Reported measurements

composition	linear thermal expansion coefficient (measured) [10⁻⁶/K]
Al2TiO5 (orthorhombic, along a, 293 to 1293 K)	-3